Reported measurements

formula	formation enthalpy (experimental) [kcal/mol]
VC (sample of questionable purity and stoichiometry, 298 K)	-24.35
BeAl6O10 (298 K)	-1342.6
AlBr3(NH3)6 (298 K)	-343
AgNO3 (291 K)	-29.4
Na2S2O6	-398.81
Na2Te (II)	-84
KHg (triclinic, 298 K)	-13.4
CeMg3 (298 K)	-17
MgCl2	-151
Mn(NH3)2Br2 (298.15 K)	-155.2
Cs2O (298 K)	-81
Cr2O3 (crystalline product)	-267.8
GdF3 (298 K)	-404
Ba(CN)2 (298 K)	-48
NaCN (298 K)	-22.47
InCl3 (298 K)	-128.4
UO3(H2O)2 (β, schoepite, 298 K)	-436.4
AgI (hexagonal)	-14.9
CuCl2	-51.63
TiSi2 (orthorhombic)	-42.9
Hf5Si3 (298 K)	-133.5
ErH2 (298 K)	-49
MnS (alabandite, 298 K)	-49
CaB4O7 (amorphous, glass, 298 K)	-786.2
Sb4O5Cl2 (298 K)	-346.9
CaO2 (CaC2 type, 298 K)	-157.5
CaCO3	-284.48
PdO (standard value)	-25.8
Cs2CrO4 (298.15 K)	-341.45
KBr (NaCl type, 298 K)	-94.12
Cs2NpCl6 (298 K)	-468.5
(NH4)2SO3 (298 K)	-212.3